Measured properties

K4Mo2(SO4)4(H2O)2 (for Mo-Mo) was studied experimentally, and its bond length equals 2.11 Å.